Reported measurements

Rh (pure, 83.15 K) | measured | thermal conductivity 212.83 W/(m K)
Lu2O3 (Ia-3, bixbyite, 298 K) | measured | thermal conductivity 12.5 W/(m K)